formula	density (experimental) [g/cm³]
Zn2GeO4 (R-3)	4.823
WO3 (specific gravity)	7.16
PbSe (solid at melting point, 1361 K)	7.57
PbWO4 (stolzite, 298 K)	8.411
ClF2SbF6 (P-1, X-ray density)	3.28
FeOOH (goethite)	4.4
K2S5	2.128
Ni (Fm-3m, fcc, 298 K)	8.902